In the laboratory, Pt (fcc) shows a density of 21.37 g/cm³. According to lab measurements, Na3PO4(H2O)12 has a density of 1.6 g/cm³. In the laboratory, GdAlO3 (perovskite, from unit-cell volume) shows a density of 7.44 g/cm³. According to lab measurements, CoSO4(H2O)7 (specific gravity relative to water) has a density of 1.924 g/cm³. In the laboratory, Mn2P2O7 shows a density of 3.71 g/cm³. According to lab measurements, LiBr (Fm-3m, rock-salt) has a density of 3.46 g/cm³. According to lab measurements, PbO (specific gravity; yellow lead oxide, sold as litharge) has a density of 9.53 g/cm³. In the laboratory, NaBrO3 shows a density of 3.319 g/cm³. In the laboratory, Pb(SbS2)2 (zinckenite, natural mineral, specific gravity) shows a density of 5.21 g/cm³. According to lab measurements, RbGaSnS4 (β, monoclinic, calculated from X-ray cell) has a density of 3.41 g/cm³. According to lab measurements, Fe0.76Yb2.16S4 (Fd-3m, spinel, X-ray density, quenched sample) has a density of 5.92 g/cm³. In the laboratory, Tb2(SO4)3(H2O)8 (X-ray density) shows a density of 3.06 g/cm³. In the laboratory, Fe0.942Si0.058 (3Si-Fe wt%) shows a density of 7.65 g/cm³. In the laboratory, VF3 (R-3c, rhombohedral) shows a density of 3.46 g/cm³. According to lab measurements, Na2GeO3(H2O)7 (orthorhombic) has a density of 2.05 g/cm³. According to lab measurements, Se (β) has a density of 4.8 g/cm³.